Researchers measured SrCu2O2 (film, undoped) and found that its optical gap is 3.3 eV.

Researchers measured SnO2 (film, tetragonal, Sn-rich end of combinatorial Cd-Sn-O film, transmittance and reflectance) and found that its optical gap is 3.65 eV.